Values from experiment

Q: What density has been measured for Sn (initial density of shock-test samples)?
A: 7.3 g/cm³.